IrMo3 is a metal, with no energy gap.

How wide is the energy gap in barium iridate (BaIrO3)? It's 0.15 eV.